BaSe is a wide-gap material whose band gap is 3.7 eV.

E_g(CuCrSnSe₄) = 0.5 eV.

E_g(Na₂In₂GeSe₆) = 2.47 eV.

MnSe exhibits a band gap of about 2.5 eV.